Laboratory data

Experiments find that CrO2 (P42/mnm, rutile, 298 K) has a saturation magnetisation of 0.56 T.
Experiment gives Gd (P63/mmc, hcp, 0 K) a saturation magnetisation of 2.659 T.
Experiment gives NiFe2O4 (low-temperature limit (T to 0 K)) a saturation magnetisation of 0.377 T.
Experiments find that Fe0.942Si0.058 (grain-oriented sheet) has a saturation magnetisation of 2.03 T.
Experiments find that CuFe2O4 (Fd-3m, spinel, 0 K) has a saturation magnetisation of 0.2 T.
Experiment gives Fe76.6Al1.3Si16.33N5.8 (film) a saturation magnetisation of 1.36 T.
Experiments find that EuS (0 K) has a saturation magnetisation of 1.488 T.
Experiments find that Co (P63/mmc, hcp, 0 K) has a saturation magnetisation of 1.817 T.
Experiments find that YCo5 (P6/mmm, CaCu5 type, 298 K) has a saturation magnetisation of 1.06 T.
Experiment gives Gd2Fe14B (298 K) a saturation magnetisation of 0.745 T.
Experiment gives PrFe11Ti (tetragonal) a saturation magnetisation of 1.38 T.
Experiments find that CrO2 (film, 137.5 nm CVD film on TiO2, along c, 300 K) has a saturation magnetisation of 0.584 T.